## Al0.25Ga0.75N (film, approximate absorption edge, waveguide layer in GaN quantum dot heterostructure, photoluminescence excitation, 10 K)
Experimental results
optical gap: 4.2 eV

## ZnO (film, Li-doped, sol-gel, high end of 300-600 C annealing, transmittance first derivative)
Experimental results
optical gap: 3.26 eV

## ZnO (film, Al-doped, degenerate n-type, co-sputtered, Tauc plot, 298 K)
Experimental results
optical gap: 3.54 eV

## Si (amorphous, film, hydrogenated a-Si:H, 15% H, Tauc plot)
Experimental results
optical gap: 1.7 eV

## TiO2 (anatase, bulk absorption edge)
Experimental results
optical gap: 3.2 eV

## Si (amorphous, film, hydrogenated a-Si:H, glow discharge at 250 C, 1983 film, Tauc plot)
Experimental results
optical gap: 1.7 eV

## AgGaGe2Se6 (150 K)
Experimental results
optical gap: 2.29 eV

## OsAs2 (direct, 300 K)
Experimental results
optical gap: 0.9 eV

## Sb2Se3 (film, direct, hydrazine solution-processed, UV-vis transmission)
Experimental results
optical gap: 1.06 eV

## ZnS (cubic, Tauc plot)
Experimental results
optical gap: 3.34 eV

## ZnS (F-43m, sphalerite, approximate absorption edge position)
Experimental results
optical gap: 3.65 eV

## Cd0.1Mn0.9Se (cubic, reflectance, 298 K)
Experimental results
optical gap: 1.94 eV

## Bi4SbO8Cl (powder, Sillen-Aurivillius)
Experimental results
optical gap: 2.53 eV

## BaSnO3 (La-doped, made by solid state reaction)
Experimental results
optical gap: 4.05 eV

## V2O5 (direct forbidden transition, along c)
Experimental results
optical gap: 2.34 eV

## HfO2 (amorphous, film, ion-beam sputtered, as deposited, 485 nm thick, transmittance and reflectance fit)
Experimental results
optical gap: 4.95 eV

## ZnO (film, CVD, undoped)
Experimental results
optical gap: 3.23 eV

## ZnO (film, hexagonal, undoped, CVD film on glass, spectroscopic ellipsometry)
Experimental results
optical gap: 3.32 eV

## AlSb (minimum photon energy for interband absorption, 298 K)
Experimental results
optical gap: 1.5 eV

## InSb (film, cubic, polycrystalline film, optical absorption)
Experimental results
optical gap: 0.21 eV

## Cu2Te (optical)
Experimental results
optical gap: 1.04 eV

## Na0.76K0.04Ba0.2Nb0.8Ti0.2O3 (ceramic, direct-gap Tauc extrapolation, UV-visible Tauc plot)
Experimental results
optical gap: 3.39 eV

## GaN (film, approximate)
Experimental results
optical gap: 3.5 eV

## Bi2S3 (film, optical absorption spectrum)
Experimental results
optical gap: 1.57 eV